Measured properties

As measured, KMnF3 (perovskite) is found to have a Néel temperature of 87 K.
CsNiCl3 was studied experimentally, and its Néel temperature equals 4.8 K.
HoNi2B2C (approximate; upper transition TN1, second transition near 4.7 K) was studied experimentally, and its Néel temperature equals 6 K.
As measured, Mn2O3 (α, orthorhombic, approximate) is found to have a Néel temperature of 80 K.